In the laboratory, K1.65(NH4)0.35SO4 (Pnma, at 589 nm, taylorite, approximate composition, middle principal value) shows a refractive index of 1.5037.

In the laboratory, TiO2 (P42/mnm, at 687 nm, rutile, along c) shows a refractive index of 2.8186.

According to lab measurements, GaSb (at 990 nm) has a refractive index of 4.115.

According to lab measurements, Na2Fe(SO4)2(OH)(H2O)3 (at 589 nm, sideronatrite, middle principal value) has a refractive index of 1.525.

According to lab measurements, CdGeAs2 (I-42d, at 10600 nm, chalcopyrite) has a refractive index of 3.55.

According to lab measurements, Al(OH)Si2O5(H2O)2 (at 589 nm, middle principal value) has a refractive index of 1.565.

In the laboratory, Cu (at 1000 nm, bulk) shows a refractive index of 0.1471.

In the laboratory, Mg(NO3)2(H2O)6 (at 589 nm, nitromagnesite, middle principal value) shows a refractive index of 1.506.

In the laboratory, AlN (at 600 nm, along c, 300 K) shows a refractive index of 2.206.

According to lab measurements, Mg3(PO4)2 (at 589 nm, least principal value) has a refractive index of 1.54.

According to lab measurements, C (amorphous, film, at 600 nm, a-C, sputtered at 500 W) has a refractive index of 2.72.

According to lab measurements, Ni (film, at 589 nm, electrolytically deposited) has a refractive index of 1.84.

According to lab measurements, Ag (film, at 400 nm) has a refractive index of 0.08.

In the laboratory, BaTiO3 (at 589 nm, biaxial crystal, least principal value, 388 K) shows a refractive index of 2.456.

According to lab measurements, As2S3 (amorphous, film, at 1550 nm, after light exposure) has a refractive index of 2.39.

In the laboratory, KIO4 (at 656 nm, tetragonal, along c) shows a refractive index of 1.6416.

According to lab measurements, TeO2 (at 671 nm, rhombic (tellurite), Li line, least principal value) has a refractive index of 2.

In the laboratory, Pb2As2S5 (at 589 nm, dufrenoysite, middle principal value) shows a refractive index of 2.72.

In the laboratory, Zn (at 589.3 nm, bulk metal) shows a refractive index of 1.93.

According to lab measurements, Mg1.692Fe0.308SiO4 (Pnma, at 589 nm, olivine, natural crystal, Fe includes minor Mn, middle principal value) has a refractive index of 1.683.

In the laboratory, LiNbO3 (in the basal plane) shows a refractive index of 2.29.

According to lab measurements, KCl (at 546 nm, 293 K) has a refractive index of 1.4932.

According to lab measurements, KNbO3 (at 1064.2 nm, along c) has a refractive index of 2.2574.

In the laboratory, BaTiO3 (tetragonal, along c, 293 K) shows a refractive index of 2.2894.

In the laboratory, Co(NH3)3(NO2)3 (first of two listed entries, middle principal value) shows a refractive index of 1.749.

In the laboratory, ZnS (white pigment) shows a refractive index of 2.37.

According to lab measurements, Hg2OCl (C2/m, at 671 nm, terlinguaite, greatest principal value) has a refractive index of 2.66.

According to lab measurements, Na2SiO3(H2O)5 (at 589 nm, triclinic, single listed value) has a refractive index of 1.456.

In the laboratory, NaH2PO4(H2O)2 (at 589 nm, orthorhombic, middle principal value) shows a refractive index of 1.4628.

According to lab measurements, SiO2 (amorphous, average, nominally visible light, 298 K) has a refractive index of 1.46.

According to lab measurements, Al2.4Si0.6O4.8 (Pbam, at 589 nm, mullite (2:1), least principal value) has a refractive index of 1.65.

In the laboratory, ZnSe (at 8000 nm) shows a refractive index of 2.418.